Values from experiment

Mg65Cu7.5Ni7.5Zn5Ag5Y10 (amorphous) was studied experimentally, and its Young's modulus equals 39 GPa.
As measured, TiB2 (ceramic, commercial tile, manufacturer's static value) is found to have a Young's modulus of 570 GPa.